Measured properties

SiC (F-43m, 3C, H3 centre, neutron irradiated, tentative assignment, for Si antisite) was studied experimentally, and its defect level above the valence band equals 0.51 eV.
Si (acceptor, -/0, for B) was studied experimentally, and its defect level above the valence band equals 0.045 eV.
GaAs (acceptor, for Mg) was studied experimentally, and its defect level above the valence band equals 0.03 eV.
SiC (R3m, 15R, acceptor, one of several inequivalent sites, for Al) was studied experimentally, and its defect level above the valence band equals 0.24 eV.
GaAs (acceptor, Ga site, for Co) was studied experimentally, and its defect level above the valence band equals 0.16 eV.
As measured, Si (acceptor, low concentration, for In) is found to have a defect level above the valence band of 0.16 eV.
Si (acceptor, for Pt) was studied experimentally, and its defect level above the valence band equals 0.87 eV.
SiC (3C, acceptor, for Al, 300 K) was studied experimentally, and its defect level above the valence band equals 0.26 eV.
GaAs (double donor, for As antisite) was studied experimentally, and its defect level above the valence band equals 0.52 eV.
Si (donor, for Cu) was studied experimentally, and its defect level above the valence band equals 0.24 eV.
As measured, Si (first donor (0/+), isolated lattice vacancy, approximate, for vacancy) is found to have a defect level above the valence band of 0.05 eV.
As measured, Si (donor (0/+), interstitial Fe paired with B, for Fe-B pair) is found to have a defect level above the valence band of 0.1 eV.
InP (acceptor, neutral Co/Co2+, for Co) was studied experimentally, and its defect level above the valence band equals 0.32 eV.
As measured, Ge (single acceptor, 0/-, substitutional, corrected for Poole-Frenkel effect, for Ti) is found to have a defect level above the valence band of 0.028 eV.
Si (donor, (0/+) transition, interface defect, for Pb centre (dangling bond at Si(111)-SiO2 interface)) was studied experimentally, and its defect level above the valence band equals 0.3 eV.
As measured, GaP (F-43m, zincblende, acceptor, muonium, for Mu) is found to have a defect level above the valence band of 0.82 eV.
As measured, GaP (acceptor (-/0), substitutional on cation site, for V) is found to have a defect level above the valence band of 1.6 eV.
Si (deep level, activation energy, for Co-B pair) was studied experimentally, and its defect level above the valence band equals 0.4 eV.
As measured, GaN (deep acceptor, attributed to C on N site, for C) is found to have a defect level above the valence band of 0.9 eV.
As measured, Si (substitutional, for Ni) is found to have a defect level above the valence band of 0.17 eV.
GaAs (acceptor, Fe2+ ground state, Ga site, for Fe) was studied experimentally, and its defect level above the valence band equals 0.49 eV.
Ge (acceptor, lowest level, for Cu) was studied experimentally, and its defect level above the valence band equals 0.04 eV.
Ge (Fd-3m, diamond, shallow acceptor, for Al) was studied experimentally, and its defect level above the valence band equals 0.011 eV.
As measured, Si (first donor level (0/+), negative-U, for vacancy) is found to have a defect level above the valence band of 0.05 eV.
As measured, Si (acceptor, for Tl) is found to have a defect level above the valence band of 0.23 eV.
Si (acceptor, upper of two levels, for Zn) was studied experimentally, and its defect level above the valence band equals 0.56 eV.
As measured, GaN (C on N site with interstitial H, for C-H complex) is found to have a defect level above the valence band of 0.15 eV.
Ge (Fd-3m, diamond, acceptor, for B) was studied experimentally, and its defect level above the valence band equals 0.01 eV.
As measured, Si (donor (0/+), for Au) is found to have a defect level above the valence band of 0.35 eV.
As measured, Si (hole trap, donor, H(195 K) DLTS level, K-center, for interstitial carbon-interstitial oxygen pair) is found to have a defect level above the valence band of 0.35 eV.
As measured, SiC (P63mc, 6H, deep B acceptor, upper level of doublet, B-diffused junction, for B) is found to have a defect level above the valence band of 0.73 eV.
Si (donor, substitutional, one of two donor levels, for Co) was studied experimentally, and its defect level above the valence band equals 0.41 eV.